| formula | resistivity [μΩ cm], experimental |
|---|---|
| VB2 | 13 |
| Pu (ideal, residual resistivity subtracted, 273 K) | 144 |
| Ni0.76Al0.24 (Pm-3m, L1_2, smoothed values, 300 K) | 51.3 |
| UN (Fm-3m, NaCl type, 298 K) | 175 |
| Cr (273.15 K) | 11.66 |
| Ag0.3968Pd0.6032 (400 K) | 42.3 |
| Zr0.25Nb0.75 (normal state, cold-worked and annealed at 700 C, 77 K) | 28 |
| VC (cubic) | 59 |
| Pt0.958W0.042 (4% W taken as weight percent, 293 K) | 36.9 |
| Cs (293 K) | 22 |
| W | 6.4 |
| Cu (polycrystal, ETP copper, annealed, 293 K) | 1.69 |